Experiment gives Yb (heat of sublimation at 298 K, 298 K) a cohesive energy of 38.2 kcal/mol.
Experiment gives Ga (heat of atomization at 300 K, 300 K) a cohesive energy of 69 kcal/mol.
Experiments find that Sb (heat of vaporization to atoms) has a cohesive energy of 60.8 kcal/mol.
Experiments find that Cs (enthalpy of formation of gaseous atoms, 298 K) has a cohesive energy of 18.7 kcal/mol.